La3Pd4Ge4
Energy gap: 0 eV

LuGe2
Energy gap: 0 eV